Measured properties

composition	melting point (experimental) [K]
In	429.2
Cd3As2	994.15
H3PO3	347.55
Mg24Y5	878
PuC	1920
LiCl	881
NaClO3	533
Ca (β)	1124
Mg2Pb	828
AgSbTe2 (composition may be Ag19Sb29Te52)	830
LiBeF3	633
ZnSnP2	1203
Cr2O3 (R-3c, corundum structure)	2473
PbSe	1338
Te (trigonal)	725
CS2	161.1
ZrC	3811
Ce	1070
Hg (solid)	234.6
TaN	3630
TaSi2 (P6222, C40)	2313
CeS	2722
Hf (beta)	2500
Be13U (fcc)	2280